Values from experiment

compound, source, density [kg/m³]
"TiO2 (P42/mnm, rutile, theoretical (X-ray) density)", experimental, 4250
"Sr2FeMoO6 (P4/mmm, double perovskite)", experimental, 5714
Al (273 K), experimental, 2670
"In (polycrystal, 400 K)", experimental, 7230
"H2O (ice, 172.15 K)", experimental, 925.8
CuBr2 (298 K), experimental, 4770
Sr (200 K), experimental, 2621
"Ag (99.9% pure, 293 K)", experimental, 10525
"Pb2Mn2(Si2O7)O2 (C2221, kentrolite)", experimental, 6190
LiMn2O4 (298 K), experimental, 4210
Fe (800 K), experimental, 7690
"Ge (α, 293 K)", experimental, 5323
Fe0.661Ni0.339 (293.15 K), experimental, 8130
FePt (fcc), experimental, 15200
FeCo, experimental, 8031
U, experimental, 19062
"BeO (P63mc, bromellite, 273 K)", experimental, 3015
WN2 (hexagonal), experimental, 7700
Cu0.65Zn0.35, experimental, 8400
"Fe3O4 (magnetite, 293 K)", experimental, 5177
"C60 (fcc buckminsterfullerene, 293 K)", experimental, 1650
"Fe3Al2(SiO4)3 (Ia-3d, almandine, 293 K)", experimental, 4325
As (293 K), experimental, 5733
"ThSiO4 (I41/amd, thorite)", experimental, 6630